Reported measurements

Q: What resistivity has been measured for Pt (293 K)?
A: 9.9 μΩ cm.

Task: give the experimental result for Al65Cu21.5Ru13.5 (icosahedral quasicrystal, 300 K).
Answer: resistivity 1850 μΩ cm

Q: What resistivity has been measured for Ca (Fm-3m, fcc, 273 K)?
A: 3.43 μΩ cm.

Task: give the experimental result for Pu0.973Ga0.027 (δ, 673 K).
Answer: resistivity 107 μΩ cm

Q: What resistivity has been measured for Pt (residual resistivity subtracted, 150 K)?
A: 4.8 μΩ cm.

Task: give the experimental result for La80Au20 (amorphous).
Answer: resistivity 200 μΩ cm

Task: give the experimental result for Al (conductivity, rounded value).
Answer: resistivity 2.5 μΩ cm

Q: What resistivity has been measured for Pu (Fm-3m, δ, 625 K)?
A: 100.4 μΩ cm.

Q: What resistivity has been measured for Na (ideal, residual resistivity subtracted, 250 K)?
A: 3.821 μΩ cm.

Q: What resistivity has been measured for NbC (face-centred cubic)?
A: 35 μΩ cm.

Q: What resistivity has been measured for WC (hexagonal)?
A: 17 μΩ cm.

Q: What resistivity has been measured for LuB12 (Fm-3m, UB12 type, 293 K)?
A: 13.6 μΩ cm.

Q: What resistivity has been measured for Cu0.905Pd0.095 (polycrystal, 350 K)?
A: 10.01 μΩ cm.

Task: give the experimental result for Mo (amorphous, film).
Answer: resistivity 450 μΩ cm

Q: What resistivity has been measured for Pu (polycrystal, 373.2 K)?
A: 142 μΩ cm.

Q: What resistivity has been measured for Li (80 K)?
A: 1 μΩ cm.

Q: What resistivity has been measured for Pu (γ, 573 K)?
A: 107.4 μΩ cm.

Task: give the experimental result for Mg (77 K).
Answer: resistivity 0.62 μΩ cm

Q: What resistivity has been measured for Cu (pure, annealed, 773 K)?
A: 5.08 μΩ cm.

Task: give the experimental result for Pb (solid at the melting point, 600.6 K).
Answer: resistivity 49 μΩ cm

Q: What resistivity has been measured for Mn (298 K)?
A: 139.2 μΩ cm.

Task: give the experimental result for Sc (P63/mmc, polycrystal, hcp, recommended average, 1400 K).
Answer: resistivity 204 μΩ cm

Q: What resistivity has been measured for Ag (film, high-purity plasma-enhanced CVD film)?
A: 2 μΩ cm.

Q: What resistivity has been measured for Ni2Si (film, approximate, silicide formed at 280-350 C)?
A: 34 μΩ cm.